Measured properties

In the laboratory, Se (298 K) shows a heat capacity of 26.76 J/(mol K).
In the laboratory, Cd shows a heat capacity of 26.02 J/(mol K).
According to lab measurements, FeS (298 K) has a heat capacity of 50.54 J/(mol K).
In the laboratory, Na2SO4 (298.15 K) shows a heat capacity of 127.2 J/(mol K).
According to lab measurements, CsF (Fm-3m, B1, 298 K) has a heat capacity of 50.66 J/(mol K).
In the laboratory, Dy (298.15 K) shows a heat capacity of 28.16 J/(mol K).
According to lab measurements, W (Im-3m, bcc) has a heat capacity of 24 J/(mol K).
In the laboratory, Zn2SiO4 (R-3, willemite, 298 K) shows a heat capacity of 123.3 J/(mol K).
In the laboratory, La(NO3)3(H2O)6 (298 K) shows a heat capacity of 421.4 J/(mol K).
In the laboratory, NH4Cr(SO4)2(H2O)12 (Pa-3, 298 K) shows a heat capacity of 705.2 J/(mol K).
According to lab measurements, Al2O3 (corundum, mean over range, 279 to 371 K) has a heat capacity of 84.3 J/(mol K).
In the laboratory, K (bcc, 293 K) shows a heat capacity of 29.1 J/(mol K).
In the laboratory, Cr2O3 (mean over 0 to 100 C, 273 to 373 K) shows a heat capacity of 114 J/(mol K).
In the laboratory, BeO (273 K) shows a heat capacity of 22.93 J/(mol K).
In the laboratory, CsI (300 K) shows a heat capacity of 52 J/(mol K).
According to lab measurements, Pb (listed as c_v, 293 K) has a heat capacity of 26.7 J/(mol K).
According to lab measurements, Al2O3 (alumina) has a heat capacity of 78 J/(mol K).
In the laboratory, Os (300 K) shows a heat capacity of 24.2 J/(mol K).
According to lab measurements, ZnSe has a heat capacity of 44 J/(mol K).
According to lab measurements, SiO2 (powder) has a heat capacity of 47.7 J/(mol K).
In the laboratory, KBr (298 K) shows a heat capacity of 54 J/(mol K).
According to lab measurements, C (diamond, mean over 0-100 C, 273 to 373 K) has a heat capacity of 6.25 J/(mol K).
In the laboratory, Cd (listed as c_v, 293 K) shows a heat capacity of 26 J/(mol K).
In the laboratory, Rb (293 K) shows a heat capacity of 28.2 J/(mol K).